Task: give the experimental result for SrFe0.7Co0.3O2.88 (powder, orthorhombic vacancy-ordered perovskite, 298 K).
Answer: unit cell a = 15.44 Å, b = 15.444 Å, c = 7.696 Å

Q: What unit cell has been measured for C60 (fcc polymerised (pC60), pressure-polymerised at 5 GPa, 573-673 K, measured after recovery to ambient, 298 K)?
A: a = 13.6 Å.

Task: give the experimental result for AgInTe2.
Answer: unit cell a = 6.46 Å

Task: give the experimental result for SiO2 (low tridymite (monoclinic), 293 K).
Answer: unit cell a = 18.48 Å, b = 4.99 Å, c = 23.83 Å

Task: give the experimental result for Cu1.77S (digenite, deformed fluorite, cubic, S-rich side, 298 K).
Answer: unit cell a = 5.554 Å

Task: give the experimental result for NaPr(MoO4)2 (I41/a, scheelite).
Answer: unit cell a = 5.31 Å

Task: give the experimental result for IrSe2 (IrSe2 type (oP24)).
Answer: unit cell a = 20.94 Å, b = 3.74 Å, c = 5.93 Å

Task: give the experimental result for Na0.7MnO2.25 (P2).
Answer: unit cell a = 2.888 Å, c = 11.24 Å

Q: What unit cell has been measured for Cu9Al4 (P-43m, D8_3)?
A: a = 8.707 Å.

Task: give the experimental result for TiNiSn (F-43m, half-Heusler, MgAgAs type).
Answer: unit cell a = 5.93 Å

Task: give the experimental result for Fe2B2Gd (I4/mmm, CeAl2Ga2 type).
Answer: unit cell a = 3.558 Å, c = 9.507 Å

Task: give the experimental result for (NH4)2Mg(SO4)2(H2O)6 (boussingaultite).
Answer: unit cell a = 9.325 Å, b = 12.605 Å, c = 6.208 Å

Task: give the experimental result for Li0.67TaS2 (powder, α (2s-derived), alkali content x approximately 2/3).
Answer: unit cell a = 3.35 Å

Q: What unit cell has been measured for (PbS)1.14NbS2 (misfit layer, PbS sublattice of misfit compound)?
A: a = 5.834 Å, b = 5.801 Å, c = 11.902 Å.

Task: give the experimental result for HgSe (F-43m, sphalerite, 298 K).
Answer: unit cell a = 6.084 Å

Q: What unit cell has been measured for Ba8Al16Si30 (Pm-3n, type-I clathrate, sample B, 298 K)?
A: a = 10.629 Å.

Q: What unit cell has been measured for ZrCo6Ge6 (P6/mmm)?
A: a = 5.061 Å, c = 7.808 Å.

Task: give the experimental result for InN (P63mc, wurtzite, 298 K).
Answer: unit cell a = 3.548 Å

Q: What unit cell has been measured for KCoF3 (perovskite, cubic or pseudocubic cell)?
A: a = 4.08 Å.

Q: What unit cell has been measured for Al5FeSi (β(AlFeSi), monoclinic)?
A: a = 6.12 Å, b = 6.12 Å.

Task: give the experimental result for Ba3Si6O12N2 (P-3).
Answer: unit cell a = 7.505 Å, c = 6.47 Å

Task: give the experimental result for Mg3(PO4)2 (high temperature form, monoclinic).
Answer: unit cell b = 8.21 Å, c = 5.03 Å

Task: give the experimental result for Gd2Ni7 (R-3m, Gd2Co7 type).
Answer: unit cell a = 4.961 Å, c = 36.357 Å

Task: give the experimental result for Ca (P63/mmc, β, hcp (A3)).
Answer: unit cell a = 3.97 Å, c = 6.5 Å

Q: What unit cell has been measured for CoU2F12(H2O)4 (triclinic)?
A: a = 11.52 Å, b = 10.11 Å, c = 5.22 Å.

Task: give the experimental result for Te (hexagonal).
Answer: unit cell a = 4.456 Å, c = 5.922 Å

Task: give the experimental result for Ni49Mn30Ga21 (Fm-3m, L2_1, austenite, above room temperature).
Answer: unit cell a = 5.813 Å

Q: What unit cell has been measured for VB2 (P6/mmm, C32 (AlB2 type))?
A: a = 2.998 Å, c = 3.055 Å.

Q: What unit cell has been measured for TiBr4 (Pa-3, D1_1 (SnI4 type))?
A: a = 11.27 Å.

Q: What unit cell has been measured for Ta6Cl14(H2O)7 (P-31m)?
A: a = 9.36 Å, c = 8.8 Å.

Q: What unit cell has been measured for PbTe (Fm-3m, rock-salt)?
A: a = 6.446 Å.

Q: What unit cell has been measured for Ti5Si3 (P63/mcm, hexagonal, reaction product grain in brazed joint, slight oxygen content)?
A: a = 7.42 Å, c = 5.15 Å.